compound & method & unit cell \\
\hline
Al74Pd21Mg5 (decagonal quasicrystal, rounded period along tenfold axis, along c) & experiment & c = 16 Å \\
Rb0.27MoO3 (P63/mcm, hexagonal tungsten bronze type) & experiment & a = 7.321 Å, c = 7.683 Å \\
InY (Pm-3m, CsCl type, 298 K) & experiment & a = 3.806 Å \\
Co3(AsO4)2(H2O)8 (erythrite) & experiment & a = 10.2 Å, b = 13.37 Å, c = 4.74 Å \\
NH4Cl (Pm-3m, CsCl type (B2)) & experiment & a = 3.874 Å \\
Sr5Sn2P6 (Ca5Sn2As6 type) & experiment & a = 13.842 Å, b = 12.161 Å, c = 4.118 Å \\
LaNi4.6Al0.4 (P6/mmm, CaCu5 type) & experiment & c = 4.017 Å \\
MnCO3 (R-3c, rhodochrosite) & experiment & a = 4.77 Å, c = 15.67 Å \\